Experiment gives FeSe a cohesive energy of 707 kJ/mol.
Experiments find that Th (enthalpy of atomization at 298 K, 298 K) has a cohesive energy of 598.3 kJ/mol.
Experiments find that Tc (hcp, heat of atomization at 298 K, 298 K) has a cohesive energy of 649 kJ/mol.
Experiment gives Th (sublimation enthalpy at 298 K, 298 K) a cohesive energy of 602 kJ/mol.
Experiments find that Lu (P63/mmc, hcp) has a cohesive energy of 427.05 kJ/mol.
Experiments find that Sb has a cohesive energy of 264.4 kJ/mol.
Experiment gives Ti (hcp, heat of atomization at 298 K, 298 K) a cohesive energy of 470 kJ/mol.
Experiments find that Cs (sublimation enthalpy at 298 K, 298 K) has a cohesive energy of 76 kJ/mol.